- SiC (β, CVD pyrolytic): thermal conductivity (measured) 67 W/(m K)
- C (Fd-3m, diamond, type IIa, 80 K): thermal conductivity (measured) 12000 W/(m K)
- Si3N4 (ceramic, engine ceramic): thermal conductivity (measured) 20.9 W/(m K)
- Mg (298 K): thermal conductivity (measured) 156.1 W/(m K)
- PbTe (total, n-type, carrier density 4.0-4.8e19 per cm3, 298 K): thermal conductivity (measured) 3.89 W/(m K)
- B2O3 (amorphous, 5 K): thermal conductivity (measured) 0.075 W/(m K)
- Au (pure, 293 K): thermal conductivity (measured) 312 W/(m K)
- CaO (1273 K): thermal conductivity (measured) 7.84 W/(m K)
- Na (solid phase): thermal conductivity (measured) 122 W/(m K)
- Pb20Ge21Se59 (amorphous, bulk glass, 298 K): thermal conductivity (measured) 0.401 W/(m K)
- Au (fcc, room temperature or 0-100 C mean): thermal conductivity (measured) 293 W/(m K)
- KCl (lattice part, at melting point, extrapolated from high-temperature data): thermal conductivity (measured) 1.2 W/(m K)